Cd (P63/mmc, hcp, along a) by measurement -> unit cell a = 2.97 Å
Ga2Y (P6/mmm, AlB2 type) by measurement -> unit cell a = 4.217 Å, c = 4.111 Å
Ba(In0.5Sb0.5)O3 (Fm-3m, (NH4)3FeF6 type ordered perovskite) by measurement -> unit cell a = 8.269 Å
Al2(WO4)3 (orthorhombic) by measurement -> unit cell a = 9.104 Å, b = 12.58 Å, c = 9.057 Å
BaSi2O5 by measurement -> unit cell a = 4.63 Å, b = 7.69 Å, c = 13.53 Å
Tl2Ba2Ca2Cu3O10 (2223) by measurement -> unit cell a = 3.85 Å, c = 35.9 Å
BeMo3 (Pm-3n, A15) by measurement -> unit cell a = 4.89 Å
La0.95Ba0.05MnO3 (orthorhombic perovskite, Pnma, 293 K) by measurement -> unit cell a = 5.638 Å, b = 7.737 Å, c = 5.548 Å
Al10N8O3 (20H) by measurement -> unit cell c = 53.1 Å
PbO2 (P42/mnm, plattnerite) by measurement -> unit cell a = 4.952 Å, c = 3.386 Å
BaAl2Nd2B12O25 (P6mm) by measurement -> unit cell a = 4.566 Å, c = 24.93 Å
NH4Np(OH)5 (monoclinic, c unique axis) by measurement -> unit cell a = 8.704 Å, b = 8.704 Å, c = 7.067 Å
B2O3 (P3121) by measurement -> unit cell a = 4.336 Å, c = 8.34 Å
ThN (Fm-3m, NaCl type, melted, up to 1.2% oxygen impurity, 298 K) by measurement -> unit cell a = 5.159 Å
InSmS3 (orthorhombic) by measurement -> unit cell a = 11.76 Å, b = 20.95 Å, c = 3.89 Å
N0.47O0.03Ti0.50 (cubic) by measurement -> unit cell a = 4.23 Å